B16H20 (approximate) was studied experimentally, and its melting point equals 110 °C.
ScNbO4 was studied experimentally, and its melting point equals 2000 °C.
As measured, K2TaF7 is found to have a melting point of 730 °C.
As measured, YC2 (congruent) is found to have a melting point of 2420 °C.
As measured, O3 (solid) is found to have a melting point of -192 °C.
Ar (solid) was studied experimentally, and its melting point equals -188 °C.
As measured, KBr is found to have a melting point of 748 °C.
As measured, RbPbF3 (congruent) is found to have a melting point of 560 °C.